| compound | linear thermal expansion coefficient [10⁻⁶/K], lab-measured |
|---|---|
| SiO2 (quartz, along c) | 6.88 |
| Mg2Al4Si5O18 (cordierite, mean coefficient) | 1.1 |
| FeO (373 to 873 K) | 12.6 |
| Pb (99.73+% Pb, 290 to 373 K) | 29.3 |
| Sb (rhombohedral, 273 K) | 9.2 |
| AgCl (300 K) | 31 |
| BaZr0.8Dy0.2O3 (perovskite, oxygen-deficient (O3-delta), dry, from lattice expansion, 873 to 1273 K) | 10.5 |
| InSe (γ, in the basal plane, 50 to 300 K) | 10.48 |
| Al2O3 (ceramic, 99.7% purity, 273 to 573 K) | 6.7 |
| CaCO3 (calcite, in the basal plane, 313 K) | -5.6 |
| MgO (ceramic, typical value) | 12 |
| SiO2 (amorphous, vitreous silica, SRM 739, 293 K) | 0.49 |
| AgBiTe2 (above 120 C, intermediate phase) | 20 |
| SiO2 (amorphous, fused quartz, 273 to 573 K) | 0.55 |
| Pt (1900 K) | 14.9 |
| MgTi1.6Zr0.4O5 (pseudobrookite, Cmcm setting, along a, 293 to 1293 K) | 2.5 |
| Ca2Al2SiO7 (gehlenite) | 8.3 |
| UO2 (particle size 0-5 um, on heating, 300 to 673 K) | 9.07 |
| Al2CoCrFeNi (bcc, 293 to 303 K) | 8.84 |
| BN (ceramic, hot-pressed, density 2.12 g/cm3, may contain B2O3 flux, along perpendicular to pressing direction, 298 to 623 K) | 0.59 |
| Ru (along c, 1200 K) | 12.87 |
| NbC (293 to 1273 K) | 7.1 |
| Si3N4 (ceramic, hot pressed, MgO additive) | 3 |
| ZrC (273 to 1548 K) | 6.68 |
| Au (mean up to 100 C) | 14.3 |
| Al2O3 (R-3c, corundum (ruby), ruby, about 0.05% Cr; 60-deg orientation, 293 to 323 K) | 5.8 |
| CaO (300 K) | 11.91 |
| C (Fd-3m, diamond, natural diamond, 300 K) | 1 |
| Ag (273 to 373 K) | 19.43 |
| Ag0.906Mn0.094 (well-annealed alloy, 600 K) | 23 |
| ZrSiO4 (zircon, along c, 298 to 873 K) | 4.7 |
| Be (polycrystal, commercial-purity grade I-70A) | 11.3 |